formula & method & optical gap [eV] \\
\hline
ZnO (P63mc, film, wurtzite, undoped, transmittance, 298 K) & experiment & 3.28 \\
Si0.3C0.3H0.38 (amorphous, film, hydrogenated a-SiC:H, undoped, approximate composition, under 2 at.% O) & experiment & 2.5 \\
Cu2ZnSnSe4 (polycrystal, optical absorption) & experiment & 0.96 \\
CdS (film, cubic (zincblende), chemical bath deposited on ITO, annealed in H2+N2 at 400 C, optical transmission and reflection, 298 K) & experiment & 2.37 \\